composition, source, unit cell
"In2Se3 (P61, hexagonal)", measured, "a = 7.11 Å, c = 19.3 Å"
"Rb2NaBiF6 (Fm-3m, cubic elpasolite)", measured, a = 9 Å